| compound | magnetic order, lab-measured |
|---|---|
| Ni3Al (Pm-3m, Cu3Au type) | ferromagnetic |
| Y1.5Nd0.5BaNiO5 | antiferromagnetic |
| Fe7S8 (monoclinic 4C pyrrhotite) | ferrimagnetic |
| FeTe (commensurate long-range order) | antiferromagnetic |